## Zn3(PO4)2(H2O)4 (Pnma, at 589 nm, hopeite, Rhodesia, small 2V, middle principal value)
Experimental results
refractive index: 1.582

## La2O2S (P-3m1, hexagonal)
Experimental results
refractive index: 2.2

## Cr (film, at 1938 nm)
Experimental results
refractive index: 3.71

## Li2O (at 590 nm)
Experimental results
refractive index: 1.64

## Ca6Si3O11(OH)2 (P-1, at 589 nm, dellaite, synthetic, greatest principal value)
Experimental results
refractive index: 1.664

## Pt (at 633 nm)
Experimental results
refractive index: 2.33

## SrSe (extrapolated to infinite wavelength)
Experimental results
refractive index: 2.092

## K2Pt(NO2)2Cl4 (isomer with NO2 trans to NO2, middle principal value)
Experimental results
refractive index: 1.761

## CaCO3 (R-3c, at 1909 nm, calcite, along c)
Experimental results
refractive index: 1.4757

## Na2SO3 (greatest principal value)
Experimental results
refractive index: 1.565

## AsS (at 589 nm, realgar)
Experimental results
refractive index: 2.62

## SiO2 (amorphous, at 308 nm)
Experimental results
refractive index: 1.4858

## (CaO)3(Fe2O3)(CaSO4)(H2O)12 (at 589 nm, in the basal plane)
Experimental results
refractive index: 1.564

## Na3AsO4(H2O)12 (at 589 nm, middle principal value)
Experimental results
refractive index: 1.4589

## SiO2 (amorphous, film, at 632.8 nm, PECVD film containing about 3 at.% N)
Experimental results
refractive index: 1.47

## NaNO2 (at 532 nm, orthorhombic, middle principal value)
Experimental results
refractive index: 1.4125

## NH4Br (at 589 nm, solid)
Experimental results
refractive index: 1.712

## Ca(OH)2 (P-3m1, at 589 nm, portlandite, in the basal plane)
Experimental results
refractive index: 1.574

## Cs2Cu(SO4)2(H2O)6 (at 589 nm, greatest principal value, 298 K)
Experimental results
refractive index: 1.5153

## CaMgSi2O6 (at 589 nm, diopside, single value for birefringent crystal)
Experimental results
refractive index: 1.66

## PbCrO4 (at 589 nm, crocoite, monoclinic, least principal value)
Experimental results
refractive index: 2.31

## Fe2(TeO3)2(SO4)(H2O)3 (Pna21, at 589 nm, poughite, least principal value)
Experimental results
refractive index: 1.72

## Ba(PO3)2 (amorphous, at 546.1 nm)
Experimental results
refractive index: 1.5899

## NaH2AsO4(H2O)2 (at 589 nm, middle principal value, 298 K)
Experimental results
refractive index: 1.5021